Experiments find that FeO(OH) (goethite, given as specific gravity) has a density of 4.37 g/cm³.

Experiment gives Be(NO3)2(H2O)3 a density of 1.557 g/cm³.